Measured properties

Mn(UO2)2(VO4)2(H2O)4 (fritzcheite) was studied experimentally, and its density equals 4.39 g/cm³.
As measured, Ag3AsS3 (proustite) is found to have a density of 5.63 g/cm³.
As measured, NaCaB5O9(H2O)8 (P-1, ulexite, 293 K) is found to have a density of 1.96 g/cm³.
Ni3S4 (Fd-3m, polydymite) was studied experimentally, and its density equals 4.7 g/cm³.